S (2p3/2, C 1s at 284.5 eV, for S) | measured | core-level binding energy 164 eV
Os (3p3/2, for Os) | measured | core-level binding energy 2458 eV
CuFeO2 (delafossite, 2p3/2, for Cu) | measured | core-level binding energy 932.4 eV
InP (3d5/2, In-P bond component, p-type, (100) surface without sulfide treatment, for In) | measured | core-level binding energy 444.7 eV